Measured properties

Researchers measured Nb3Si (A15, metastable, shock-synthesized from Ti3P phase) and found that its superconducting temperature is 18 K.
When K3C60 (potassium-doped C60) is measured, the superconducting temperature is 18 K.
Researchers measured Ge10Rh4Y5 (tP38 (Co4Sc5Si10 type)) and found that its superconducting temperature is 1.35 K.
When (LaSe)1.14(NbSe2)2 (misfit layer compound) is measured, the superconducting temperature is 5.3 K.
Researchers measured Bi1.6Pb0.4Sr2Ca2Cu3O10 and found that its superconducting temperature is 110 K.
When Ta (bcc) is measured, the superconducting temperature is 4.483 K.
When AsNb3 (tP32) is measured, the superconducting temperature is 0.3 K.
When Hg0.6Ti0.4Ba2Ca2Cu3O8.4 (1223, as synthesised, midpoint, nominal composition) is measured, the superconducting temperature is 124 K.
When NbSe2 (2H, bulk) is measured, the superconducting temperature is 7.2 K.
Researchers measured ErNi2B2C (body-centred tetragonal) and found that its superconducting temperature is 11 K.
When Nb0.300Ti0.664W0.036 (alloy with 48 wt.% Ti, 10 wt.% W) is measured, the superconducting temperature is 7.5 K.
When Bi2Sr2CaCu2O8 (Bi-2212, approximate, transition midpoint, annealed at 745 C in 0.04 mbar O2) is measured, the superconducting temperature is 47 K.
Researchers measured Er(Rh0.2Ir0.8)4B4 (P42/nmc, CeCo4B4 type) and found that its superconducting temperature is 0.9 K.
Researchers measured Th (Fm-3m, fcc) and found that its superconducting temperature is 1.37 K.
When Pd2ZrAl (Fm-3m, polycrystal, L2_1 Heusler, onset) is measured, the superconducting temperature is 3.2 K.
Researchers measured V0.5Ti0.495Ta0.005 (β, bcc) and found that its superconducting temperature is 7.8 K.